Reported measurements

VB2 (P6/mmm, C32, B-rich) | measured | unit cell a = 2.994 Å, c = 3.048 Å
BPO4 (H0_7) | measured | unit cell a = 4.341 Å, c = 6.653 Å